Measured properties

By experiment, one obtains for CdTe (donor, V_Te+, attributed, for Te vacancy) a defect level below the conduction band of 1.1 eV.
Measurements on Si (acceptor, for Zn) yield a defect level below the conduction band of 0.55 eV.
By experiment, one obtains for Si (after electron irradiation, for vacancy-oxygen complex V-O2) a defect level below the conduction band of 0.5 eV.
By experiment, one obtains for Si (S2+ centre, for S2 pair) a defect level below the conduction band of 0.37 eV.